compound & method & birefringence \\
\hline
Pb3ZnNb2O9 (rhombohedral, optically positive, no applied field, 298 K) & experiment & 0.013 \\
Al2SiO5 (Pnma, sillimanite) & experiment & 0.021 \\
CsB3O5 (approximate) & experiment & 0.059 \\
Al2O3 (corundum, colourless sapphire gemstone) & experiment & 0.008 \\
NaAlSi3O8 (albite, visible) & experiment & 0.008 \\
BeAl2O4 (at 589 nm, chrysoberyl) & experiment & 0.01 \\
SiO2 (low tridymite (γ-tridymite in source's naming)) & experiment & 0.004 \\
Ca2B5SiO9(OH)5 (at 589 nm, howlite) & experiment & 0.022 \\
TiO2 (P42/mnm, at 589 nm, rutile, maximum birefringence) & experiment & 0.287 \\
Al2O3 (corundum, natural ruby, Cr-doped) & experiment & 0.008 \\